compound & method & smallest direct gap [eV] \\
\hline
BaS (at X, 2 K) & experiment & 3.94 \\